Values from experiment

## RuAsSe (arsenopyrite type, 298 K)
Experimental results
monoclinic angle β: 113 °

## Fe5Se6 (monoclinic, ordered)
Experimental results
monoclinic angle β: 90 °

## Nb5Se8Cl10 (monoclinic)
Experimental results
monoclinic angle β: 125 °

## Ho5S7 (monoclinic)
Experimental results
monoclinic angle β: 105 °

## Pb3Sb2S6 (monoclinic)
Experimental results
monoclinic angle β: 96 °

## Fe4Al13
Experimental results
monoclinic angle β: 108 °

## (NH4)Co(H2O)2Al2(PO4)3 (monoclinic)
Experimental results
monoclinic angle β: 109 °

## Fe1.5SiO4 (laihunite, subcell of distorted olivine-type superstructure, natural sample)
Experimental results
monoclinic angle β: 91 °

## Pb2Cu(AsO4)(MoO4)(OH) (molybdofornacite)
Experimental results
monoclinic angle β: 109 °

## (PbS)1.12VS2 (misfit layer, PbS sublattice of misfit compound)
Experimental results
monoclinic angle β: 99 °

## K4Ru(CN)6(H2O)3
Experimental results
monoclinic angle β: 90 °

## CaMnFe2Fe2(PO4)4(OH)2(H2O)8 (jahnsite-(CaMnFe))
Experimental results
monoclinic angle β: 111 °